{"formula": "Mn2SiO4 (Mg2SiO4 type)", "source": "experimental", "melting point [°C]": 1345}
{"formula": "MnO", "source": "experimental", "melting point [°C]": 1780}
{"formula": "Tl3Bi2Cl9 (incongruent)", "source": "experimental", "melting point [°C]": 225}
{"formula": "MoAl", "source": "experimental", "melting point [°C]": 1699}
{"formula": "BeBr2", "source": "experimental", "melting point [°C]": 490}
{"formula": "Yb", "source": "experimental", "melting point [°C]": 817}
{"formula": "KNO3", "source": "experimental", "melting point [°C]": 341}
{"formula": "Cu (deoxidized copper, 99.9+% Cu)", "source": "experimental", "melting point [°C]": 1082}
{"formula": "Au0.572Ag0.378Pt0.050", "source": "experimental", "melting point [°C]": 1029}
{"formula": "TiC", "source": "experimental", "melting point [°C]": 3060}
{"formula": "Cu2CoSiS4", "source": "experimental", "melting point [°C]": 1071}
{"formula": "MnS (approximate)", "source": "experimental", "melting point [°C]": 1600}
{"formula": "LaCu3 (incongruent)", "source": "experimental", "melting point [°C]": 793}
{"formula": "Ag2S (argentite)", "source": "experimental", "melting point [°C]": 835}
{"formula": "NbF5", "source": "experimental", "melting point [°C]": 77}
{"formula": "Tl2TeBr6", "source": "experimental", "melting point [°C]": 536}